Experiment gives CuCr2S4 (spinel) a unit cell of a = 9.82 Å.
Experiments find that ScAlZn2O5 (P63/mmc, (1,2)-type) has a unit cell of a = 3.245 Å, c = 22.24 Å.
Experiments find that MgFe2O4 (Fd-3m, polycrystal, spinel, slowly cooled from 1200 C) has a unit cell of a = 8.363 Å.
Experiments find that Pb3K2(P2O7)2 (orthorhombic) has a unit cell of a = 17.758 Å, b = 9.28 Å, c = 8.596 Å.
Experiments find that Na5Fe3F14 (P42212, γ, tetragonal chiolite type, quenched high-temperature phase, 298 K) has a unit cell of c = 10.38 Å.
Experiments find that Cr0.8Nb0.06S (hexagonal Cr1-xS type, inclusion in steel, microprobe composition) has a unit cell of a = 3.475 Å, c = 5.865 Å.
Experiment gives Cs3Sc2Cl9 (R-3c, powder, Cs3Tl2Cl9 type) a unit cell of a = 12.704 Å, c = 18.109 Å.
Experiment gives Sm0.7Tm0.3S (film) a unit cell of a = 5.86 Å.
Experiments find that Ca2Na(H2O)6Al5Si5O20 (thomsonite) has a unit cell of a = 13.104 Å, b = 13.057 Å, c = 13.246 Å.
Experiment gives CoLi(PO3)3 a unit cell of a = 8.624 Å, b = 8.349 Å, c = 8.541 Å.
Experiment gives BiPO4 (monazite) a unit cell of a = 6.74 Å, b = 6.92 Å, c = 6.46 Å.
Experiment gives BaTiO3 (P4mm, tetragonal perovskite) a unit cell of a = 3.99 Å, c = 4.03 Å.